[experimental] Ti: elastic constant C11 = 176 GPa
[experimental] CdTe: elastic constant C11 = 52.5 GPa
[experimental] Ge (diamond): elastic constant C11 = 126 GPa
[experimental] CdS (P63mc, wurtzite): elastic constant C11 = 83.1 GPa
[experimental] CaMg2 (hexagonal, adiabatic, 298 K): elastic constant C11 = 56.25 GPa
[experimental] In (tetragonal): elastic constant C11 = 45.3 GPa
[experimental] Y3Fe2.66Ga2.34O12 (garnet, 300 K): elastic constant C11 = 284.7 GPa
[experimental] ZnS (cubic (-43m)): elastic constant C11 = 99.8 GPa
[experimental] LiCl (Fm-3m, NaCl type, 299 K): elastic constant C11 = 48.99 GPa
[experimental] FeS2 (pyrite, 298 K): elastic constant C11 = 402 GPa
[experimental] LiH (7Li isotope, adiabatic, 298 K): elastic constant C11 = 66.8 GPa
[experimental] Ti (P63/mmc, hcp, 873 K): elastic constant C11 = 132.2 GPa
[experimental] Fe3O4 (Fd-3m, magnetite, spinel, 298 K): elastic constant C11 = 270 GPa
[experimental] KAl3Si3O10(OH)2 (muscovite, 298 K): elastic constant C11 = 184 GPa
[experimental] AlSb (300 K): elastic constant C11 = 89.39 GPa
[experimental] Fe (cubic): elastic constant C11 = 230 GPa
[experimental] Sm3Ga5O12 (garnet, 293 K): elastic constant C11 = 280.76 GPa
[experimental] Na2SO4 (orthorhombic): elastic constant C11 = 80 GPa
[experimental] Ca3Al2Si3O12 (grossular garnet, 1000 K): elastic constant C11 = 292.7 GPa
[experimental] Mg2Pb: elastic constant C11 = 71.7 GPa
[experimental] GaP (298 K): elastic constant C11 = 140.5 GPa
[experimental] KBr (293 K): elastic constant C11 = 34.6 GPa
[experimental] RbBr (Fm-3m, NaCl structure, adiabatic, 4.2 K): elastic constant C11 = 38.63 GPa
[experimental] Nb (adiabatic, 298 K): elastic constant C11 = 246 GPa
[experimental] Mg1.8Fe0.2SiO4 (olivine, 700 K): elastic constant C11 = 305 GPa
[experimental] Zr (P63/mmc, hcp, 1073 K): elastic constant C11 = 108.7 GPa
[experimental] Mg2GeO4 (olivine, 298 K): elastic constant C11 = 312 GPa
[experimental] Hg (rhombohedral, adiabatic, 83 K): elastic constant C11 = 36 GPa
[experimental] H2O (ice, adiabatic, 257 K): elastic constant C11 = 13.85 GPa
[experimental] Y (P63/mmc, hcp, 300 K): elastic constant C11 = 77.9 GPa
[experimental] Mg (P63/mmc, hcp, adiabatic, 298 K): elastic constant C11 = 59.28 GPa
[experimental] Mg1.8Fe0.2SiO4 (olivine, 1100 K): elastic constant C11 = 289 GPa